Values from experiment

As measured, Co (Fm-3m, fcc, high-temperature phase, stable above 417 C) is found to have a unit cell of a = 3.545 Å.
As measured, CuInS2 (I-42d, chalcopyrite) is found to have a unit cell of a = 5.52 Å, c = 11.06 Å.